Experimental results

formula, source, unit cell
Pt, measured, a = 3.92 Å
"SiV3 (Pm-3n, A15, with 0.25% Fe, Mn)", measured, a = 4.722 Å
"Pb6Na3Bi(PO4)6 (P63/m, apatite)", measured, "a = 9.689 Å, c = 7.154 Å"
"BaLa0.2Fe11.8O19 (P63/mmc, powder, magnetoplumbite, 298 K)", measured, "a = 5.895 Å, c = 23.209 Å"
"La10W2O21 (F-43m, cubic)", measured, a = 11.179 Å
"GdCo2 (Fd-3m, MgCu2 type)", measured, a = 7.256 Å
"Pu2O3 (α, body-centred cubic)", measured, a = 11.01 Å
"(Ni0.58Co0.30Si0.12)3(Mo0.49W0.07Cr0.44)3(C0.95N0.05) (powder, eta-carbide)", measured, a = 10.974 Å
TiC (fcc), measured, a = 4.32 Å
SnAs0.9Se0.1, measured, a = 5.734 Å
"Pd3Pb2 (partially filled NiAs type, Pd-rich limit of homogeneity range, about 38.5 at.% Pb)", measured, "a = 4.465 Å, c = 5.704 Å"
"VO1.97F0.03 (P42/mnm, rutile)", measured, "a = 4.552 Å, c = 2.853 Å"
CdI2 (α), measured, "a = 4.24 Å, c = 6.84 Å"
TlBiSe2 (R-3m), measured, "a = 4.25 Å, c = 22.3 Å"
"K (Im-3m, bcc, 298 K)", measured, a = 5.34 Å
LaOCuS (P4/nmm), measured, "a = 3.999 Å, c = 8.53 Å"
Hg3O2SO4 (trigonal), measured, a = 7.049 Å
"MgCl2 (R-3m, chloromagnesite)", measured, c = 17.63 Å
Sc3Ni20B6 (W2Cr21B6 type (tau)), measured, a = 10.585 Å
"AlPO4 (P3121, berlinite)", measured, "a = 4.941 Å, c = 10.96 Å"
Y2Ni3Al7 (hexagonal), measured, "a = 17.98 Å, c = 4.07 Å"
Nd2Ru2O7 (Fd-3m), measured, a = 10.342 Å
SiS2 (C42 type), measured, "a = 9.545 Å, b = 5.564 Å, c = 5.552 Å"
"InBi (P4/nmm, B10)", measured, "a = 5.015 Å, c = 4.771 Å"
U3O8 (orthorhombic), measured, c = 4.141 Å
Bi3.78Ce1.25S8, measured, "a = 16.55 Å, b = 4.053 Å, c = 21.52 Å"
Al(UO2)2(PO4)2(OH)(H2O)8 (threadgoldite), measured, "a = 20.168 Å, b = 9.847 Å, c = 19.719 Å"
"GaPO4 (orthorhombic (pseudotetragonal), metastable modification)", measured, b = 6.967 Å
SrFe12O19, measured, c = 23.047 Å
"PuMg2 (Fm-3m, CaF2 type)", measured, a = 7.34 Å
"PdSe (P42/m, B34, PdS type)", measured, a = 6.727 Å
Ce2(SO4)3(H2O)8 (orthorhombic), measured, "a = 9.93 Å, b = 17.33 Å, c = 9.52 Å"